| formula | optical gap [eV], measured |
|---|---|
| TiO2 (I41/amd, anatase, anatase component of a mixed-phase sample, diffuse reflectance derivative fitting) | 3.3 |
| GeS2 (amorphous) | 3.1 |
| SnS (film, cubic, direct, chemical bath deposited) | 1.7 |
| ZnO (P63mc, film, 9.9e+19 carriers per cm³, wurtzite, direct, 0.5 at.% F-doped, n-type, band-filling shifted, Tauc plot) | 3.4 |
| As2Te3 (amorphous, Tauc gap, 298 K) | 0.8 |
| Cu2FeSnSe4 (I-42m, film, stannite, approximate, film grown at 400 C, UV-visible spectrophotometry) | 1.2 |
| ZnO (P63mc, film, wurtzite, annealed in O2 at 500 C, UV-Vis-NIR transmittance) | 3.2 |
| ZnSe0.68Te0.32 | 2.2 |